Laboratory data

Experiments find that LiI (Eu-doped scintillator) has a density of 4.1 g/cm³.
Experiment gives CdY4S7 (C2/m, Y5S7 type) a density of 4.3 g/cm³.